Values from experiment

compound & method & Debye temperature [K] \\
\hline
Cr (resistivity) & experiment & 495 \\